Values from experiment

- ZnS (F-43m, at 546 nm, sphalerite): reflectance (measured) 16.7 %
- NiAs2 (at 546 nm, rammelsbergite, R2 vibration direction, polished section in air): reflectance (measured) 60.9 %
- Pd2As (P2/m, at 400 nm, palladoarsenide, R2, polished section): reflectance (measured) 45.1 %
- Ag (film, at 800 nm): reflectance (measured) 99.2 %
- MgAl2O4 (spinel, white-light average, not a single wavelength): reflectance (measured) 8 %
- Ir (at 12000 nm, polished, near-normal incidence): reflectance (measured) 96.1 %
- Fe (at 12398 nm): reflectance (measured) 97.8 %
- PbHgCu3BiSe5 (at 400 nm, petrovicite, R1, polished section): reflectance (measured) 44 %
- Cu2S (at 589 nm, chalcocite, polished mineral surface, in air): reflectance (measured) 31 %
- Pb4FeSb6S14 (jamesonite, green light, mean over orientations): reflectance (measured) 39 %
- CaCO3 (at 52000 nm, calcite, residual-ray band): reflectance (measured) 19.6 %
- MnO (at 470 nm, manganosite): reflectance (measured) 14.9 %